Experimental results

Task: give the experimental result for Ba3N2 (298 K).
Answer: formation enthalpy -87 kcal/mol

Q: What formation enthalpy has been measured for Sr2Al2SiO7 (298 K)?
A: -942 kcal/mol.